Values from experiment

By experiment, one obtains for Si (2p1/2, for Si) a core-level binding energy of 99.8 eV.
Measurements on Au (4d5/2, for Au) yield a core-level binding energy of 335.1 eV.